Reported measurements

Researchers measured Sn (grey, relative to white tin, 298 K) and found that its formation enthalpy is -2.1 kJ/mol.

Researchers measured Hg(ONC)2 (mercury fulminate, 298 K) and found that its formation enthalpy is 268 kJ/mol.

Researchers measured CaCO3 (Pnma, aragonite, 298 K) and found that its formation enthalpy is -1207.8 kJ/mol.

When BeCl2(H2O)4 is measured, the formation enthalpy is -1848 kJ/mol.

When ZnCO3 (R-3c, smithsonite, 298 K) is measured, the formation enthalpy is -810.7 kJ/mol.

When NiH0.5 (298 K) is measured, the formation enthalpy is -2.2 kJ/mol.

When B4C (298 K) is measured, the formation enthalpy is -71 kJ/mol.

When MgO (cubic) is measured, the formation enthalpy is -601 kJ/mol.

Researchers measured BiCl3 (polycrystal, 298 K) and found that its formation enthalpy is -378.7 kJ/mol.

When SrTiO3 (298 K) is measured, the formation enthalpy is -1680.7 kJ/mol.

Researchers measured BiBr3 (298 K) and found that its formation enthalpy is -271.96 kJ/mol.

Researchers measured HgS (black (metacinnabar)) and found that its formation enthalpy is -54.4 kJ/mol.

Researchers measured Ta5Si3 and found that its formation enthalpy is -334.9 kJ/mol.

Researchers measured CaC2 (298 K) and found that its formation enthalpy is -62.7 kJ/mol.

Researchers measured Cs2SeO3(H2O) (powder, 298.15 K) and found that its formation enthalpy is -1311.8 kJ/mol.

Researchers measured CuSeO3(H2O)2 (298.15 K) and found that its formation enthalpy is -998.6 kJ/mol.

Researchers measured NiSb and found that its formation enthalpy is -68 kJ/mol.

When ZrH2 (298 K) is measured, the formation enthalpy is -166.1 kJ/mol.

When SiO2 is measured, the formation enthalpy is -880.1 kJ/mol.

Researchers measured Li2Se (powder, 298.15 K) and found that its formation enthalpy is -442.3 kJ/mol.

When Rb2U2O7 (298.15 K) is measured, the formation enthalpy is -3232 kJ/mol.

When Mg(OH)2 (hexagonal, 298 K) is measured, the formation enthalpy is -925.1 kJ/mol.

Researchers measured CrS (298.15 K) and found that its formation enthalpy is -150.5 kJ/mol.

Researchers measured (NH4)3PO4(H2O)3 (298 K) and found that its formation enthalpy is -2556 kJ/mol.